As measured, BaMgF4 (isothermal, 293 K) is found to have a piezoelectric coefficient e12 of 0.28 C/m².
As measured, SiO2 (quartz) is found to have a piezoelectric coefficient e12 of -0.171 C/m².